- Cu (thermocouple wire, >99.5% Cu, 293 K): thermal conductivity (experimental) 390 W/(m K)
- Bi (273 K): thermal conductivity (experimental) 8.2 W/(m K)
- Au0.703Cu0.297 (composition converted from weight %, 373.15 K): thermal conductivity (experimental) 67.5 W/(m K)
- Al2O3 (ceramic, 99.5% purity, density 3.89 g/cm3, 293 K): thermal conductivity (experimental) 35.6 W/(m K)
- Pt (pure, 373 K): thermal conductivity (experimental) 72.51 W/(m K)
- Al2O3 (hexagonal, 300 K): thermal conductivity (experimental) 46 W/(m K)
- Ti (polycrystal, commercially pure, ASTM grade 1, max 0.18 wt% O, 298 K): thermal conductivity (experimental) 22 W/(m K)
- Au (Fm-3m, fcc, 273 K): thermal conductivity (experimental) 314.4 W/(m K)
- Ag (77 K): thermal conductivity (experimental) 420 W/(m K)
- Pt (very pure, 573 K): thermal conductivity (experimental) 75.3 W/(m K)
- LiSrAlF6 (colquiriite, Cr-doped laser crystal): thermal conductivity (experimental) 3.1 W/(m K)
- Y (573 K): thermal conductivity (experimental) 15 W/(m K)
- TiO2 (I41/amd, film, anatase, 300 nm polycrystalline sputtered film, through-thickness, electrical conductivity below 3 S/m): thermal conductivity (experimental) 5.7 W/(m K)
- Ir (500 K): thermal conductivity (experimental) 140 W/(m K)
- CaCO3 (calcite, 295 K): thermal conductivity (experimental) 3.4 W/(m K)
- Al (polycrystal, 99.992% Al sheet, H111 temper, 373 K): thermal conductivity (experimental) 239 W/(m K)
- BeO (ceramic, 94% dense, 373 K): thermal conductivity (experimental) 220 W/(m K)
- Cu (99.9% pure, 173 K): thermal conductivity (experimental) 406 W/(m K)
- MgF2 (film, cross-plane, 0.209-0.583 um film): thermal conductivity (experimental) 0.58 W/(m K)
- ZnGeP2 (I-42d, chalcopyrite): thermal conductivity (experimental) 36 W/(m K)
- C (Fd-3m, diamond, synthetic, 3.5e20 N atoms per cm3, 85 K): thermal conductivity (experimental) 1900 W/(m K)
- Zn (293 K): thermal conductivity (experimental) 116.3 W/(m K)
- Sm (77 K): thermal conductivity (experimental) 7.1 W/(m K)
- SiO2 (amorphous, transparent fused silica, 293 K): thermal conductivity (experimental) 1.38 W/(m K)